Reported measurements

- RhAs (Pnma, cherepanovite, natural mineral with minor Ru, Pt, Ni): density (measured) 9.7 g/cm³
- NaH2PO4: density (measured) 2.4 g/cm³
- Mo3B2: density (measured) 9.1 g/cm³
- K2Ba(CrO4)2 (hexagonal, 298 K): density (measured) 3.6 g/cm³
- Mo (arc-cast): density (measured) 10 g/cm³
- Fe2O3 (haematite, specific gravity): density (measured) 5.3 g/cm³
- AgGaSe2 (298 K): density (measured) 5.7 g/cm³
- ZrPdSn (F-43m, powder, AgAsMg type): density (measured) 8.3 g/cm³
- ZnSO3(H2O)2 (P21/c, monoclinic): density (measured) 2.9 g/cm³
- TaC (theoretical density): density (measured) 14 g/cm³
- Ga: density (measured) 6 g/cm³
- (NH4)2PdCl6 (288 to 298 K): density (measured) 2.4 g/cm³